Measured properties

## RbF (Fm-3m, rock salt)
Experimental results
cohesive energy: 3.55 eV per atom

## InN (P63mc, wurtzite)
Experimental results
cohesive energy: 3.98 eV per atom

## UB4 (tetragonal, atomization energy from thermochemical data at 298 K, 298 K)
Experimental results
cohesive energy: 6.36 eV per atom

## Fe (298 K)
Experimental results
cohesive energy: 4.29 eV per atom